In the laboratory, Ac (fcc) shows a density of 10.1 g/cm³.
In the laboratory, Al4Si2N4O4 (β, calculated from lattice parameters) shows a density of 3.046 g/cm³.
According to lab measurements, Ca5(SiO4)2(SO4) (ternesite, orthorhombic, calculated from lattice parameters) has a density of 2.97 g/cm³.
In the laboratory, Mn14CuFe(AsO4)(AsO3)5(SiO4)2(OH)6 (R3, dixenite, measured specific gravity) shows a density of 4.36 g/cm³.
In the laboratory, ZnO (P63mc, film, wurtzite) shows a density of 5.61 g/cm³.
In the laboratory, LiBr (cubic, 298 K) shows a density of 3.464 g/cm³.
According to lab measurements, ZnO (zincite, natural gem material, specific gravity) has a density of 5.7 g/cm³.
According to lab measurements, Lu2Pt3Al4 (Pnma, Ce2Ir3Sb4 type, X-ray density) has a density of 10.91 g/cm³.
According to lab measurements, Ca6Cu3(SO4)3(OH)12(H2O)2 (P21/c, vonbezingite, calculated from X-ray cell) has a density of 2.81 g/cm³.
According to lab measurements, Al2SiO5 has a density of 3.145 g/cm³.
According to lab measurements, VS4 (C2/c, patronite, calculated from X-ray cell) has a density of 2.83 g/cm³.
According to lab measurements, Cr3C2 (from lattice constants) has a density of 6.67 g/cm³.
In the laboratory, FeS (alpha, 298 K) shows a density of 4.74 g/cm³.
According to lab measurements, Mn3(PO4)2(OH)2(H2O)4 (P21, bermanite, measured specific gravity) has a density of 2.85 g/cm³.
In the laboratory, Y3Al5O12 shows a density of 4.57 g/cm³.
According to lab measurements, MgSiO3 (orthopyroxene) has a density of 3.204 g/cm³.